Experimental results

As measured, UBe12.94Cu0.06 (as cast) is found to have a unit cell of a = 10.259 Å.
As measured, Yb3O(OH)5Cl2 (Y3O(OH)5Cl2 type) is found to have a unit cell of c = 8.241 Å.
CrEr2S4 was studied experimentally, and its unit cell equals a = 12.56 Å, b = 12.48 Å, c = 7.54 Å.
ZrC (cubic close-packed) was studied experimentally, and its unit cell equals a = 4.696 Å.
Gd3Sc2Ga3O12 (Ia-3d, garnet, lightly Cr,Nd-doped) was studied experimentally, and its unit cell equals a = 12.57 Å.
Na2.74(H3O)0.26La0.68Eu0.32Si6O15(H2O)2.25 was studied experimentally, and its unit cell equals a = 7.391 Å, b = 30.873 Å, c = 7.127 Å.
CaMnMg2Al2(PO4)4(OH)2(H2O)8 (whiteite-(CaMnMg)) was studied experimentally, and its unit cell equals a = 14.842 Å, b = 6.996 Å, c = 10.109 Å.
As measured, UCu5 (F-43m, AuBe5 type) is found to have a unit cell of a = 7.038 Å.
As measured, KCl (Fm-3m, sodium chloride structure, 298 K) is found to have a unit cell of a = 6.28 Å.
As measured, Tb (P63/mmc, hcp, along c) is found to have a unit cell of c = 5.697 Å.
As measured, LaGa2 (P6/mmm, C32) is found to have a unit cell of a = 4.33 Å, c = 4.4 Å.
As measured, KNbO3 (cubic) is found to have a unit cell of a = 4.007 Å.
Gd3Fe4AlO12 (Ia-3d, garnet) was studied experimentally, and its unit cell equals a = 12.408 Å.
Na2Zn2TeO6 was studied experimentally, and its unit cell equals a = 5.28 Å.
As measured, PbBi2Te2S2 (trigonal) is found to have a unit cell of a = 4.23 Å, c = 39.83 Å.
As measured, Cd0.74Zn1.76Fe(P2O7)2 (296 K) is found to have a unit cell of a = 8.476 Å, b = 9.758 Å, c = 24.056 Å.
As measured, CaAl2Si2O8 (anorthite, triclinic, synthetic, devitrified glass, long anneal) is found to have a unit cell of a = 8.183 Å, b = 12.873 Å, c = 14.173 Å.
As measured, Nd2O3 (P-3m1, A-type) is found to have a unit cell of a = 3.831 Å, c = 5.999 Å.
CuIn0.38Ga0.62Se2 (I-42d, chalcopyrite) was studied experimentally, and its unit cell equals a = 5.67 Å, c = 11.19 Å.
LaOF (cubic fluorite-like) was studied experimentally, and its unit cell equals a = 5.756 Å.
As measured, Mo3Mn78Si19 (R-3, R-phase, approximate composition, hexagonal axes) is found to have a unit cell of a = 10.85 Å, c = 19.18 Å.
ZrVSi (P4/nmm, PbFCl type) was studied experimentally, and its unit cell equals a = 3.695 Å, c = 7.212 Å.
Gd9.33(SiO4)6O2 (P63/m, powder, apatite) was studied experimentally, and its unit cell equals a = 9.431 Å, c = 6.873 Å.
W5Si3 (tetragonal) was studied experimentally, and its unit cell equals c = 4.972 Å.
CeP2O7 (Pa-3, cubic) was studied experimentally, and its unit cell equals a = 25.74 Å.
Al2Si2O5(OH)4 (kaolinite, triclinic) was studied experimentally, and its unit cell equals a = 5.14 Å, b = 8.93 Å, c = 7.37 Å.
Yb4Al0.5Si1.5O7.5N1.5 (monoclinic) was studied experimentally, and its unit cell equals a = 7.2 Å, b = 10.26 Å, c = 10.93 Å.
ZnTe (F-43m, zinc blende) was studied experimentally, and its unit cell equals a = 6.087 Å.
As measured, Cu2CdSiSe4 (α, orthorhombic) is found to have a unit cell of b = 6.841 Å.
Ge (Fd-3m, diamond, 99.9% purity, 1113 K) was studied experimentally, and its unit cell equals a = 5.681 Å.
P6N6Cl12 (cyclic hexamer, triclinic) was studied experimentally, and its unit cell equals a = 10.6 Å, b = 10.7 Å, c = 11.4 Å.
NaAlSi3O8 (high albite) was studied experimentally, and its unit cell equals a = 8.149 Å, b = 12.88 Å, c = 7.106 Å.